composition, source, unit cell
GaY (BCr type), measured, "a = 4.304 Å, b = 10.868 Å, c = 4.065 Å"
"Cu0.1005Mn0.8995 (fcc, 398 K)", measured, a = 3.71 Å